In the laboratory, Ni (>99% pure) shows a Poisson's ratio of 0.31. According to lab measurements, ZnS (polycrystal, chemical vapor deposited, standard grade, 293 K) has a Poisson's ratio of 0.29.